Values from experiment

As measured, GdB2 (AlB2 type, calculated from lattice constants) is found to have a density of 7.96 g/cm³.

As measured, Na (298 K) is found to have a density of 0.96 g/cm³.

TeO2 (amorphous, film, sputtered in 20:80 O2:Ar, annealed at 300 C) was studied experimentally, and its density equals 5.55 g/cm³.

As measured, Se (trigonal, calculated from cell) is found to have a density of 4.809 g/cm³.

PBr5 was studied experimentally, and its density equals 3.57 g/cm³.

As measured, TaBr5 (Pbam, orthorhombic, calculated from X-ray cell) is found to have a density of 5.24 g/cm³.

As measured, Pb (Fm-3m, fcc, 293 K) is found to have a density of 11.38 g/cm³.

Ta (Im-3m, bcc, 293 K) was studied experimentally, and its density equals 16.7 g/cm³.

Mg (99.80% purity) was studied experimentally, and its density equals 1.74 g/cm³.

Si3N4 (ceramic, bearing-grade ceramic) was studied experimentally, and its density equals 3.19 g/cm³.

As measured, FeSb2S4 (berthierite, calculated from cell data) is found to have a density of 4.66 g/cm³.

As measured, Au2Bi (maldonite, natural mineral) is found to have a density of 15.5 g/cm³.

Po (β, simple rhombohedral) was studied experimentally, and its density equals 9.4 g/cm³.

As measured, ErSI (hexagonal) is found to have a density of 5.39 g/cm³.

As measured, Te (tellurium) is found to have a density of 6.25 g/cm³.

K3Ga3(Ge6.17Sn0.83)Se20 (monoclinic, calculated from X-ray cell) was studied experimentally, and its density equals 4.155 g/cm³.

Ca3P2 was studied experimentally, and its density equals 2.5 g/cm³.

Al2Si4O10(OH)2 (C2/c, pyrophyllite, 2M1, 298 K) was studied experimentally, and its density equals 2.863 g/cm³.

Bi2Ge3Te6 (R3m, directly measured density) was studied experimentally, and its density equals 7.15 g/cm³.

As measured, Nd (P63/mmc, hcp) is found to have a density of 6.998 g/cm³.

TiO2 (P42/mnm, rutile, 298 K) was studied experimentally, and its density equals 4.216 g/cm³.

As measured, Cr2B (orthorhombic, calculated from the unit cell) is found to have a density of 6.53 g/cm³.

Ho2S3 (monoclinic) was studied experimentally, and its density equals 5.92 g/cm³.

Ba2SiTe4 (monoclinic) was studied experimentally, and its density equals 5.22 g/cm³.

CdK2(SO4)2(H2O) (triclinic) was studied experimentally, and its density equals 2.922 g/cm³.

SiO2 (powder, quartz, 99% SiO2 filler) was studied experimentally, and its density equals 2.6 g/cm³.

GeSe3.5 (amorphous) was studied experimentally, and its density equals 4.34 g/cm³.

As measured, NiTeSe (P-3m1, kitkaite, calculated from cell) is found to have a density of 7.19 g/cm³.

As measured, Pu (polycrystal, δ, earlier, less pure samples, in the phase's high-temperature range) is found to have a density of 15.7 g/cm³.

Al2Si2O5(OH)4 (kaolinite, natural mineral, specific gravity) was studied experimentally, and its density equals 2.6 g/cm³.

As measured, N2 (cubic, 20 K) is found to have a density of 1.03 g/cm³.

As measured, HgSe (F-43m) is found to have a density of 8.38 g/cm³.